Values from experiment

NpSb (approximate) by measurement -> Curie-Weiss temperature 150 K
Eu0.2Au0.8 (amorphous) by measurement -> Curie-Weiss temperature 10 K
FeF2 (P42/mnm, rutile, Curie-Weiss fit above about 100 K) by measurement -> Curie-Weiss temperature -117 K
Pd3Mn2 by measurement -> Curie-Weiss temperature -430 K
Ce2Sn5 by measurement -> Curie-Weiss temperature -43 K
Ba2CdOsO6 (Fm-3m, double perovskite) by measurement -> Curie-Weiss temperature -118 K
TbP (Fm-3m, NaCl type) by measurement -> Curie-Weiss temperature 1 K
MgNiZn (Fd-3m, MgCu2 type, from interpolated susceptibility data, 81-293 K, no diamagnetic correction) by measurement -> Curie-Weiss temperature -683 K
GdNiSi (Pnma, TiNiSi type) by measurement -> Curie-Weiss temperature 0 K
Mn0.33NbS2 (P6322) by measurement -> Curie-Weiss temperature 93 K
TlMnF3 by measurement -> Curie-Weiss temperature -138 K
TbGa2 (P6/mmm, AlB2 type) by measurement -> Curie-Weiss temperature -20 K
DyAlO3 (powder, Curie-Weiss fit below 310 K) by measurement -> Curie-Weiss temperature -1 K
ErBa2Cu3O7 (orthorhombic 1-2-3) by measurement -> Curie-Weiss temperature -12.3 K
EuMnO3 (approximate, linear region near 70 K only) by measurement -> Curie-Weiss temperature -20 K
Pb0.92Mn0.08Te (Fm-3m, NaCl type, Curie-Weiss fit 300-650 K) by measurement -> Curie-Weiss temperature 16 K